Al2O3 (sapphire) was studied experimentally, and its heat capacity equals 74.5 J/(mol K).
As measured, CsCl (298 K) is found to have a heat capacity of 52 J/(mol K).
Sb2O3 (298.15 K) was studied experimentally, and its heat capacity equals 101.4 J/(mol K).
As measured, Cu0.53Ni0.47 (wrought, nominal 55 wt% Cu, 298 K) is found to have a heat capacity of 25.8 J/(mol K).
Ge (Fd-3m, diamond cubic, 293 K) was studied experimentally, and its heat capacity equals 22.2 J/(mol K).
AgNO3 (298 K) was studied experimentally, and its heat capacity equals 93.2 J/(mol K).
As measured, Pt is found to have a heat capacity of 26.22 J/(mol K).
As measured, CrB2 (298.15 K) is found to have a heat capacity of 53.6 J/(mol K).
As measured, Mo (300 K) is found to have a heat capacity of 24.9 J/(mol K).
Pt (Fm-3m, fcc, 273 K) was studied experimentally, and its heat capacity equals 25.8 J/(mol K).
As measured, Ca3MgSi2O8 (merwinite, presumably 298 K) is found to have a heat capacity of 252.3 J/(mol K).
Mo (Im-3m, bcc) was studied experimentally, and its heat capacity equals 23.7 J/(mol K).